[measured] Be (P63/mmc, hcp α, 99.1% pure, 573 K): elastic constant C44 = 145.4 GPa